Table 5. Forbidden gap of some solids
Material	Eg (eV)
Y3Sc2Al3O12	6.0
YFe4P12	0
Y	0
YMo6Se8	0